Laboratory data

[measured] MoC0.5 (β, hexagonal, calorimetric): Debye temperature = 492 K
[measured] Zn (hcp): Debye temperature = 322 K
[measured] YbFe4Sb12 (polycrystal, filled skutterudite, fit from 5 to 15 K, calorimetric): Debye temperature = 190 K
[measured] Ba8Zn5.7Ge40 (clathrate): Debye temperature = 220 K
[measured] NbC0.83 (calorimetric): Debye temperature = 521 K
[measured] Sr (Fm-3m, fcc): Debye temperature = 148 K
[measured] Dy (α′, elastic, 0 K): Debye temperature = 183 K
[measured] Bi2Sr2CaCu2O8 (from fit with Schottky, linear, T^3 and T^5 terms, calorimetric): Debye temperature = 217 K
[measured] LiCl (Fm-3m, NaCl structure, from elastic constants, zero pressure, elastic): Debye temperature = 390.5 K
[measured] FeCo(CN)6 (diffraction): Debye temperature = 245 K
[measured] BaSi2: Debye temperature = 260 K
[measured] BeO (hexagonal): Debye temperature = 1260 K
[measured] Nd3Ni13B2 (calorimetric): Debye temperature = 285.9 K
[measured] RbI (at T about half the Debye temperature, calorimetric): Debye temperature = 115 K
[measured] Hg2Pt (tetragonal): Debye temperature = 167 K
[measured] N2 (solid, calorimetric, 0 to 20 K): Debye temperature = 68 K
[measured] LuB12 (diffraction): Debye temperature = 830 K
[measured] Si (Fd-3m, diamond, 0 K): Debye temperature = 647 K
[measured] Ag2Te (Fm-3m, β): Debye temperature = 120 K
[measured] C (P63/mmc, graphite): Debye temperature = 420 K
[measured] PbSe (Fm-3m, halite): Debye temperature = 150 K
[measured] Cu (from heat capacity near half the Debye temperature, calorimetric): Debye temperature = 310 K
[measured] Ba8Ag4.1Ge41.4: Debye temperature = 202 K
[measured] Cu (for T near half the Debye temperature, calorimetric): Debye temperature = 310 K
[measured] TaNi2Al (Heusler): Debye temperature = 299 K
[measured] NaCl (Fm-3m, NaCl structure, low-temperature limit, calorimetric, 0 K): Debye temperature = 321 K
[measured] Li (from heat capacity at T near half the Debye temperature, calorimetric): Debye temperature = 430 K
[measured] Sn (from data between half the Debye temperature and the Debye temperature, calorimetric): Debye temperature = 165 K
[measured] CsCl (approximate high-temperature limit, calorimetric): Debye temperature = 180 K
[measured] Ba8Ni3.4Si42.6 (clathrate type-I, calorimetric): Debye temperature = 430 K
[measured] Zr0.5Nb0.5 (bcc): Debye temperature = 238 K
[measured] Ag (from measured elastic constants extrapolated from 4.2 K to 0 K, elastic, 0 K): Debye temperature = 226 K